Laboratory data

[experimental] Fe (bcc, sublimation energy, Einstein model analysis): cohesive energy = 4.28 eV per atom
[experimental] BaO: cohesive energy = 5.09 eV per atom
[experimental] Au (heat of sublimation, 0 K): cohesive energy = 3.9922 eV per atom
[experimental] Cr2O3 (hexagonal, 0 K): cohesive energy = 5.5294 eV per atom
[experimental] Bi (0 K): cohesive energy = 2.18 eV per atom
[experimental] Kr (solid, 0 K): cohesive energy = 0.116 eV per atom
[experimental] I (atomization enthalpy at 298 K, 298 K): cohesive energy = 1.11 eV per atom
[experimental] SiC (F-43m, zincblende): cohesive energy = 6.37 eV per atom
[experimental] Ti (hexagonal): cohesive energy = 4.85 eV per atom
[experimental] Pd (0 K): cohesive energy = 3.936 eV per atom
[experimental] CrCl3: cohesive energy = 3.19 eV per atom
[experimental] Nb (bcc): cohesive energy = 7.57 eV per atom
[experimental] SnO2 (tetragonal, atomization enthalpy at 298 K, 298 K): cohesive energy = 4.77 eV per atom
[experimental] NaCl: cohesive energy = 3.2 eV per atom
[experimental] Nb (heat of sublimation at 298 K, 298 K): cohesive energy = 7.6 eV per atom
[experimental] Mo (sublimation energy): cohesive energy = 6.8 eV per atom
[experimental] Al (enthalpy of atomization): cohesive energy = 3.41 eV per atom
[experimental] V (heat of sublimation at 300 K, 300 K): cohesive energy = 5.33 eV per atom
[experimental] Ge (heat of sublimation to atoms): cohesive energy = 3.7 eV per atom
[experimental] Ca (Fm-3m, fcc): cohesive energy = 1.84 eV per atom
[experimental] N (solid, heat of atomization at 300 K or melting point, whichever lower): cohesive energy = 4.94 eV per atom
[experimental] In2S3: cohesive energy = 3.45 eV per atom
[experimental] Co (heat of atomization): cohesive energy = 4.44 eV per atom
[experimental] Cr3C2 (from measured formation heat and elemental cohesive energies): cohesive energy = 5.59 eV per atom
[experimental] Cl (solid, at 298.15 K or melting point, whichever is lower): cohesive energy = 1.4 eV per atom
[experimental] Ne (fcc): cohesive energy = 0.02 eV per atom
[experimental] Ir (heat of sublimation to atoms): cohesive energy = 6.9 eV per atom
[experimental] BeF2: cohesive energy = 5.187 eV per atom
[experimental] Ca: cohesive energy = 1.83 eV per atom
[experimental] HfF4: cohesive energy = 5.97 eV per atom
[experimental] Xe (fcc, sublimation energy, Einstein model analysis): cohesive energy = 0.167 eV per atom
[experimental] TiC (Fm-3m, NaCl-type): cohesive energy = 7.07 eV per atom